Laboratory data

Task: give the experimental result for InN (wurtzite, 300 K).
Answer: density 6.88 g/cm³